compound & method & unit cell \\
\hline
CuBiS2 (orthorhombic) & experiment & a = 6.12 Å, b = 3.89 Å, c = 14.51 Å \\
Ba(Cd0.5U0.5)O3 (orthorhombic perovskite) & experiment & a = 6.13 Å, b = 8.64 Å, c = 6.07 Å \\
Lu5Si3 & experiment & a = 8.21 Å \\
IrTe2.67 (Pa-3, pyrite) & experiment & a = 6.41 Å \\
LaCrO3 (orthorhombic Pbnm) & experiment & a = 5.48 Å, b = 5.51 Å, c = 7.76 Å \\
CaMg(OH)(AsO4) (adelite) & experiment & a = 7.53 Å, b = 8.89 Å, c = 5.85 Å \\
Er1.17Fe4B4 (full superstructure period, 298 K) & experiment & c = 137.1 Å \\
Hg7InS6Cl5 (triclinic) & experiment & a = 7.37 Å, b = 10.45 Å, c = 13.75 Å \\
KNO3 (aragonite type) & experiment & b = 6.43 Å, c = 5.42 Å \\
Cu1.75Fe0.05S ((FCC)1, metastable, coexisting with other modifications, 298 K) & experiment & a = 5.56 Å \\
MoC (P-6m2, B_h) & experiment & a = 2.9 Å, c = 2.82 Å \\
MgCd (orthorhombic, ordered) & experiment & a = 5 Å, b = 3.22 Å, c = 5.27 Å \\